Reported measurements

composition	monoclinic angle β (measured) [°]
Mg2Al5.3Fe0.5Ca0.2Si4O20H2 (yoderite)	105.63
Pb3CuCl2O2(OH)2 (chloroxiphite)	97
Na8Ge4Se10 (monoclinic)	92.9
(NH4)2Mg(SO4)2(H2O)6 (boussingaultite)	107